Experimental results

compound & method & band gap [eV] \\
\hline
MoTe2 (indirect, bulk) & experiment & 0.88 \\
Ga0.99In0.01As & experiment & 1.42 \\
SrCdGeSe4 (orthorhombic) & experiment & 1.9 \\
Zn3As2 & experiment & 1.0 \\
PbO (Pbcm, β-PbO massicot, orthorhombic) & experiment & 2.7 \\
ZnO (near room temperature) & experiment & 3.2 \\
Ga2O3 (Fd-3m, γ (defective spinel), indirect) & experiment & 4.4 \\
PbSe (Fm-3m, halite, 298 K) & experiment & 0.28 \\
HfO2 (film, approximate) & experiment & 6.0 \\
ZnSe0.5Te0.5 & experiment & 2.12 \\
SnS (film, p-type) & experiment & 1.3 \\
CuInSe2 (direct) & experiment & 0.95 \\
InAs (F-43m, zincblende, direct) & experiment & 0.41 \\
SiC (P63mc, 6H, at low temperature) & experiment & 3.02 \\
Ga2Te3 (F-43m, sphalerite, 298 K) & experiment & 1.35 \\
Si (crystalline silicon absorber layer) & experiment & 1.1 \\